Task: give the experimental result for Ni2P (hexagonal).
Answer: unit cell a = 5.865 Å, c = 3.387 Å

Task: give the experimental result for TlBa2Ca3Cu4O11 (powder, Tl-1234, nominal formula).
Answer: unit cell a = 3.848 Å, c = 19 Å

Q: What unit cell has been measured for Eu5(PO4)3OH (apatite)?
A: a = 9.73 Å, c = 7.22 Å.

Q: What unit cell has been measured for Sm (rhombohedral)?
A: a = 3.611 Å, c = 26.22 Å.

Q: What unit cell has been measured for CaGe (orthorhombic)?
A: a = 4 Å, b = 4.58 Å, c = 10.84 Å.

Task: give the experimental result for Zr(Al0.4Fe0.6)2 (P63/mmc, C14).
Answer: unit cell c = 8.322 Å

Q: What unit cell has been measured for NbC (Fm-3m, B1)?
A: a = 4.47 Å.

Q: What unit cell has been measured for BaMg(CO3)2 (norsethite)?
A: a = 5.02 Å.

Q: What unit cell has been measured for KB5O8 (γ)?
A: a = 11.59 Å, b = 17.8 Å, c = 12.99 Å.

Task: give the experimental result for MoB2 (P6/mmm, C32 (AlB2 type)).
Answer: unit cell a = 3.039 Å, c = 3.055 Å

Task: give the experimental result for FeGe2 (I4/mcm, CuAl2 type).
Answer: unit cell a = 5.906 Å, c = 4.95 Å

Task: give the experimental result for Sm3Zn11 (powder, Al11La3 type).
Answer: unit cell a = 4.452 Å, b = 13.179 Å, c = 8.838 Å

Q: What unit cell has been measured for Sr(Ni0.33Ta0.67)O3 (hexagonal ordered Ba(Sr0.33Ta0.67)O3 type perovskite)?
A: a = 5.607 Å, c = 6.923 Å.

Q: What unit cell has been measured for HoH3 (hexagonal, true cell, sqrt3 times X-ray pseudo-cell)?
A: a = 6.308 Å.

Task: give the experimental result for ThO2 (Fm-3m, thorianite, natural mineral, variable).
Answer: unit cell a = 5.595 Å

Task: give the experimental result for Fe (α, bcc).
Answer: unit cell a = 2.867 Å

Task: give the experimental result for Rb5Zr4F21.
Answer: unit cell a = 11.52 Å, b = 11.222 Å, c = 7.868 Å

Task: give the experimental result for MgCO3 (R-3c).
Answer: unit cell a = 4.634 Å, c = 15.019 Å

Task: give the experimental result for AgNbO3 (monoclinic perovskite type).
Answer: unit cell a = 7.888 Å, b = 15.66 Å, c = 7.888 Å

Task: give the experimental result for PbTiO3 (tetragonal perovskite, 298 K).
Answer: unit cell a = 3.902 Å, c = 4.156 Å

Q: What unit cell has been measured for Ge5Sb2Te8 (trigonal)?
A: a = 4.201 Å, c = 27.78 Å.

Task: give the experimental result for ErBa1.7La0.3Cu3O7 (powder, fully oxidised, oxygen content 7.00 ± 0.04, 298 K).
Answer: unit cell a = 3.835 Å, b = 3.875 Å

Task: give the experimental result for ZnNa2P2O7.
Answer: unit cell a = 7.69 Å, c = 10.271 Å

Q: What unit cell has been measured for Al5Re24 (I-43m, α-Mn type (χ phase))?
A: a = 9.6 Å.